As measured, ZnO (at 600 nm, r13) is found to have a Pockels coefficient of -1.4 pm/V. As measured, CuCl (at 633 nm, cubic (-43m), r41) is found to have a Pockels coefficient of 3.6 pm/V. ZnS (P63mc, at 630 nm, wurtzite, r13, clamped, magnitude, sign opposite to r33) was studied experimentally, and its Pockels coefficient equals 0.92 pm/V. ZnS (at 633 nm, hexagonal 6mm, r33, clamped (high frequency)) was studied experimentally, and its Pockels coefficient equals 1.8 pm/V. BaTiO3 (r42) was studied experimentally, and its Pockels coefficient equals 1300 pm/V. LiNbO3 (trigonal 3m, r51) was studied experimentally, and its Pockels coefficient equals 28 pm/V. As measured, CuCl (longitudinal effect) is found to have a Pockels coefficient of 2.4 pm/V. As measured, Bi12GeO20 (I23, sillenite, r41) is found to have a Pockels coefficient of 3.4 pm/V. As measured, LiNbO3 (at 633 nm, r33, unclamped (low frequency)) is found to have a Pockels coefficient of 30.9 pm/V. Pb(Zn0.3333Nb0.6667)0.88Ti0.12O3 (tetragonal 4mm, r33) was studied experimentally, and its Pockels coefficient equals 134 pm/V. As measured, Ba2NaNb5O15 (point group mm2, r51, unclamped) is found to have a Pockels coefficient of 90 pm/V. As measured, Tl2Cd2(SO4)3 (at 546 nm, langbeinite, r41, unclamped) is found to have a Pockels coefficient of 0.37 pm/V.